- PbSe (longitudinal, 0 K): hole mass (measured) 0.068 m_e
- ZnSe (from low-temperature measurements): hole mass (measured) 0.57 m_e
- HgTe (4.6e+18 carriers per cm³, p-type, heavy holes): hole mass (measured) 0.6 m_e
- GaN (P63mc, wurtzite, density-of-states, 300 K): hole mass (measured) 0.6 m_e
- AgBr (polaron mass; one of two values from band anisotropy): hole mass (measured) 1.71 m_e
- CdAs2 (tetragonal, transverse): hole mass (measured) 0.346 m_e
- Cu2S (Aem2, α): hole mass (measured) 1.8 m_e
- Ge (light holes, 4 K): hole mass (measured) 0.044 m_e
- InAs (F-43m, zincblende, light holes, 300 K): hole mass (measured) 0.026 m_e
- SiC (mean value): hole mass (measured) 1 m_e
- GaAs (F-43m, zincblende, along [111], heavy holes): hole mass (measured) 0.75 m_e
- Ge (magnetic field along [111], heavy holes): hole mass (measured) 0.36 m_e
- Si (Fd-3m, diamond, light holes, 4 K): hole mass (measured) 0.153 m_e
- In0.5Ga0.5As (light holes): hole mass (measured) 0.052 m_e
- GaAs (heavy holes): hole mass (measured) 0.6 m_e
- InAs (F-43m, zincblende, 300 K): hole mass (measured) 0.41 m_e
- Bi2Te3 (principal mass m2 of valley ellipsoid, p-type, along ellipsoid principal axis 2): hole mass (measured) 0.0505 m_e
- InSb (average over warped surface, light holes): hole mass (measured) 0.016 m_e
- PbTe (curvature mass of one valley, longitudinal, 298 K): hole mass (measured) 0.27 m_e
- GaN (P63mc, wurtzite, crystal-field split-off hole, in the basal plane): hole mass (measured) 0.68 m_e
- In0.53Ga0.47As (parallel to [110], heavy holes): hole mass (measured) 0.56 m_e
- GaN (P63mc, wurtzite, single overall value): hole mass (measured) 0.85 m_e
- ZnSe (F-43m, zincblende, light holes): hole mass (measured) 0.14 m_e
- PbS (low temperature, longitudinal): hole mass (measured) 0.11 m_e